Task: give the experimental result for Re (enthalpy of atomisation at 298 K, 298 K).
Answer: cohesive energy 775.7 kJ/mol